Reported measurements

Tm (for Tm) was studied experimentally, and its effective paramagnetic moment equals 7.6 μB. As measured, HoNiSi3 (for Ho) is found to have an effective paramagnetic moment of 9 μB.